[experimental] Nd (dhcp): Néel temperature = -253 °C